{"formula": "Pb(Zn0.3333Nb0.6667)0.93Ti0.07O3 ([001]-poled, multidomain, effective 4mm symmetry, 298 K)", "source": "experimental", "piezoelectric coefficient d31 [pC/N]": -1200}
{"formula": "PbZr0.52Ti0.48O3 (ceramic, sintered in oxygen, poled at 4 MV/m)", "source": "experimental", "piezoelectric coefficient d31 [pC/N]": -47}
{"formula": "BaTiO3 (ceramic, poled ceramic)", "source": "experimental", "piezoelectric coefficient d31 [pC/N]": -80}
{"formula": "Ba0.94Pb0.06TiO3 (ceramic, poled)", "source": "experimental", "piezoelectric coefficient d31 [pC/N]": -80}
{"formula": "Ba0.95Ca0.05TiO3 (ceramic, composition converted from 97:3 by mass)", "source": "experimental", "piezoelectric coefficient d31 [pC/N]": -53}
{"formula": "Ba0.95Ca0.05TiO3 (ceramic, 3 wt% CaTiO3)", "source": "experimental", "piezoelectric coefficient d31 [pC/N]": -53}
{"formula": "PbZr0.65Ti0.35O3 (film, (100)-oriented film on substrate)", "source": "experimental", "piezoelectric coefficient d31 [pC/N]": -100}
{"formula": "PbTiO3 (ceramic, poled)", "source": "experimental", "piezoelectric coefficient d31 [pC/N]": -4}